{"formula": "Pb3(PO4)2 (C2/c)", "source": "lab-measured", "density [g/cm³]": 7.45}
{"formula": "PbTiS3 (tetragonal, calculated from X-ray cell)", "source": "lab-measured", "density [g/cm³]": 5.74}
{"formula": "ZnS", "source": "lab-measured", "density [g/cm³]": 4.1}
{"formula": "V (Im-3m, bcc, 293 K)", "source": "lab-measured", "density [g/cm³]": 6.17}
{"formula": "CuBiS2 (Pnma, emplectite, X-ray density)", "source": "lab-measured", "density [g/cm³]": 6.393}
{"formula": "CaMoO4", "source": "lab-measured", "density [g/cm³]": 4.25}
{"formula": "Zr(SiO4) (zircon, mineral, listed as specific gravity)", "source": "lab-measured", "density [g/cm³]": 4.7}
{"formula": "CaMoO3 (perovskite type)", "source": "lab-measured", "density [g/cm³]": 5.171}